Measured properties

- Mo0.42Re0.58 (P42/mnm, D8b): unit cell (experimental) a = 9.59 Å, c = 4.97 Å
- LiZnSO4F (orthorhombic): unit cell (experimental) a = 7.404 Å, b = 6.33 Å, c = 7.42 Å
- Bi (rhombohedral, hexagonal axes, 298 K): unit cell (experimental) a = 4.546 Å, c = 11.862 Å
- Cr3P (tetragonal): unit cell (experimental) a = 9.144 Å, c = 4.569 Å
- NaAl6Sb7Te8Cl24 (triclinic, low-temperature, 123 K): unit cell (experimental) a = 18.387 Å, b = 12.779 Å, c = 27.423 Å
- Pr13Zn58 (P63mc, powder, Gd13Zn58 type): unit cell (experimental) a = 14.57 Å, c = 14.15 Å
- UN0.94C0.06: unit cell (experimental) a = 4.894 Å
- Ba(Er0.5Ta0.5)O3 (Fm-3m, (NH4)3FeF6 type ordered perovskite): unit cell (experimental) a = 8.423 Å
- CeSi2 (I41/amd, Cc (ThSi2 type)): unit cell (experimental) a = 4.191 Å, c = 13.949 Å
- Ce3Si3Al3O12N2 (P321, powder, U-phase, nominal composition, slightly variable): unit cell (experimental) a = 8.033 Å, c = 4.878 Å
- Na2PrF6 (orthorhombic): unit cell (experimental) a = 5.54 Å, c = 11.57 Å
- Na12Ca12Mg11Al59Si133O384(H2O)260 (Fd-3m, faujasite): unit cell (experimental) a = 24.7 Å
- V5Se8 (mC26, F2/m setting): unit cell (experimental) a = 11.86 Å, b = 6.96 Å, c = 11.74 Å
- CuMnO2 (crednerite): unit cell (experimental) a = 5.596 Å
- Zr (hcp): unit cell (experimental) a = 3.22 Å, c = 5.2 Å
- Sr9Zn4Cu2O14: unit cell (experimental) a = 22.217 Å, b = 3.612 Å, c = 11.286 Å